composition & method & refractive index \\
\hline
NaFe9(PO4)6(OH)10(H2O)5 (at 589 nm, kidwellite, middle principal value) & experiment & 1.8 \\
CuGaSe2 (at 6000 nm, tetragonal, along c) & experiment & 2.7192 \\
H2O (at 589 nm, ice, anisotropic crystal) & experiment & 1.309 \\
Na3PO4(H2O)12 (at 589 nm, in the basal plane) & experiment & 1.447 \\
SiO2 (amorphous) & experiment & 1.457 \\
K2ZrSi3O9 (at 589 nm, wadeite, natural mineral, minor Ti and Na, along c) & experiment & 1.658 \\
Mn13SbSi2O24 (P31m, at 589 nm, långbanite, along c) & experiment & 2.31 \\
Ag (film, at 650 nm, evaporated mirror coating) & experiment & 0.08 \\
NH4Rh(SO4)2(H2O)12 (at 589 nm, alum) & experiment & 1.5103 \\
CaAl2(CO3)2(OH)4(H2O)6 (at 589 nm, para-alumohydrocalcite, greatest principal value) & experiment & 1.502 \\
Na6Mg2(CO3)4(SO4) (at 589 nm, tychite, mean index) & experiment & 1.5 \\
MnO(OH) (at 671 nm, manganite, lithium light, greatest principal value) & experiment & 2.53 \\